| composition | Schottky barrier for holes [eV], lab-measured |
|---|---|
| InP ((100) face, p-type, in hydrogen atmosphere, with Pt) | 0.91 |
| Si (p-type, no implant, with Ti) | 0.6 |
| CdTe (with Au) | 0.86 |
| CuInSe2 (I-42d, chalcopyrite, effective barrier height, with Mo) | 0.8 |
| GaN (p-GaN, (NH4)2S treated, Au-capped Pt, effective barrier, ideality factor about 2, with Pt) | 0.47 |
| InP ((100) face, p-type, chemically etched surface, with Al, 300 K) | 1.1 |
| SiC (P63mc, 1.2e+16 carriers per cm³, 4H, p-type, with Ti, 300 K) | 2.1 |
| GaAs (p-type, with Pd) | 0.5 |
| Si (p-type, approximate value, with PtSi) | 0.2 |
| CuInSe2 (effective, with In) | 0.62 |
| AlAs (excess group-V element expected at interface, with Au) | 0.9 |
| Si (p-type Si, with Ni) | 0.51 |